[measured] Cd(OH)2 (298 K): formation enthalpy = -134.06 kcal/mol
[measured] Sr(H2PO4)2 (298 K): formation enthalpy = -749.2 kcal/mol
[measured] Mg(NH4)AsO4(H2O)6: formation enthalpy = -800.7 kcal/mol
[measured] InI3 (298 K): formation enthalpy = -56.1 kcal/mol
[measured] ZnBr2(H2O)2 (298 K): formation enthalpy = -220.9 kcal/mol
[measured] TmOCl (298 K): formation enthalpy = -236 kcal/mol
[measured] Na2O: formation enthalpy = -100.9 kcal/mol
[measured] Mn(N3)2: formation enthalpy = 92.3 kcal/mol